Measurements on Mn (A6, 293 K) yield a unit cell of a = 3.77 Å.
By experiment, one obtains for CaAl2Si3O10(H2O)3 (scolecite) a unit cell of a = 18.52 Å, b = 18.99 Å, c = 6.55 Å.
By experiment, one obtains for Ni50Mn40Sn10 (14M martensite) a unit cell of a = 4.333 Å, b = 5.57 Å, c = 29.971 Å.
Measurements on InSe (γ) yield a unit cell of c = 24.95 Å.
Measurements on GeO2 (P42/mnm, rutile) yield a unit cell of a = 4.394 Å, c = 2.852 Å.
By experiment, one obtains for Ag8SiS4Te2 (hexagonal) a unit cell of a = 13.197 Å, c = 12.666 Å.
By experiment, one obtains for BaYb2Se4 (CaFe2O4 type) a unit cell of a = 12.59 Å, b = 14.87 Å, c = 4.13 Å.
By experiment, one obtains for LiNi0.78Co0.1Mn0.1Cr0.02O2 (R-3m, powder, α-NaFeO2 type) a unit cell of a = 2.87 Å, c = 14.187 Å.
By experiment, one obtains for K2Hg3Sn2S8 (α, orthorhombic) a unit cell of b = 9.835 Å.
By experiment, one obtains for Pb2(SeO4)(SO4) (olsacherite, orthorhombic) a unit cell of a = 8.42 Å, b = 10.96 Å, c = 7 Å.
Measurements on BaTiO3 (perovskite) yield a unit cell of a = 3.995 Å, c = 4.034 Å.
By experiment, one obtains for PrCo2B2C (298 K) a unit cell of a = 3.616 Å, c = 10.351 Å.
Measurements on GaAsO4 (low quartz type) yield a unit cell of a = 5 Å.
By experiment, one obtains for CoSb (hexagonal) a unit cell of a = 3.866 Å, c = 5.188 Å.
Measurements on Ag2S (low-temperature, monoclinic) yield a unit cell of a = 9.531 Å, b = 6.925 Å, c = 8.278 Å.
By experiment, one obtains for TbZn3 (powder, YZn3 type) a unit cell of a = 6.69 Å, b = 4.411 Å, c = 10.104 Å.